Values from experiment

Researchers measured BiOBr (powder, as-prepared powder) and found that its ionisation energy is 5.94 eV.

When PbTe (sum of gap and electron affinity) is measured, the ionisation energy is 5 eV.